Cu2O (film, 2e+16 carriers per cm³, cuprite, p-type, 140 nm thick film, Hall, 298 K) | experimental | hole mobility 4.3 cm²/(V s)